{"formula": "Ir (cubic, 293 K)", "source": "measured", "density [g/cm³]": 22.4}
{"formula": "Zn(ClO4)2(H2O)6", "source": "measured", "density [g/cm³]": 2.26}